Laboratory data

Experiments find that LiNa5Mo9O30 (lowest of measured directions) has a longitudinal speed of sound of 4100 m/s. Experiment gives B2O3 (amorphous) a longitudinal speed of sound of 3315 m/s. Experiments find that Zn4Si2O7(OH)2(H2O) (hemimorphite, near b-c plane; along = direction cosines, along [-0.01,-0.010,1.000], 298 K) has a longitudinal speed of sound of 5872 m/s. Experiments find that LiIO3 (point group 6, piezoelectrically stiffened, thickness-extensional mode, along c) has a longitudinal speed of sound of 4130 m/s. Experiments find that Ta (Im-3m, bcc (A2)) has a longitudinal speed of sound of 4240 m/s. Experiment gives SiO2 (quartz, average P-wave velocity of mineral) a longitudinal speed of sound of 6050 m/s. Experiment gives Al (approximate representative value) a longitudinal speed of sound of 6300 m/s. Experiments find that Cu0.7Zn0.3 (70Cu:30Zn brass) has a longitudinal speed of sound of 4700 m/s. Experiment gives Dy (P63/mmc, hcp, 293 K) a longitudinal speed of sound of 2960 m/s. Experiments find that Al0.88Mg0.12 (polycrystal, quenched solid solution, 293 K) has a longitudinal speed of sound of 6367 m/s. Experiment gives SiC (ceramic, sintered, high density plate) a longitudinal speed of sound of 11400 m/s. Experiments find that Sr (Fm-3m, fcc, 298 K) has a longitudinal speed of sound of 2760 m/s. Experiment gives LiIO3 (point group 6, thickness extensional, piezoelectrically stiffened, along c) a longitudinal speed of sound of 4130 m/s. Experiments find that Pt (fcc) has a longitudinal speed of sound of 4075 m/s. Experiment gives NH4H2PO4 (Y-cut, along b, 293 K) a longitudinal speed of sound of 6250 m/s. Experiments find that K0.47Na0.53NbO3 (poled along [001]C, along [100], 298 K) has a longitudinal speed of sound of 7093 m/s. Experiments find that BaTiO3 (4mm, thickness extensional, piezoelectrically stiffened, along c) has a longitudinal speed of sound of 5440 m/s. Experiment gives Be (hexagonal, along c) a longitudinal speed of sound of 13490 m/s. Experiments find that SN (along [10-2]) has a longitudinal speed of sound of 3200 m/s. Experiment gives LiNbO3 (R3c, along 36° rotated Y) a longitudinal speed of sound of 7300 m/s. Experiments find that NaCl (halite) has a longitudinal speed of sound of 4550 m/s. Experiment gives Yb (Fm-3m, fcc) a longitudinal speed of sound of 1800 m/s. Experiments find that H2O (polycrystal, ice, natural Antarctic ice sheet, upper refracting layer, field measurement, 247.65 K) has a longitudinal speed of sound of 3848 m/s. Experiments find that K0.8Na0.2NbO3 (orthorhombic, [001]c-poled multidomain, c33D mode, along [001]) has a longitudinal speed of sound of 7700 m/s.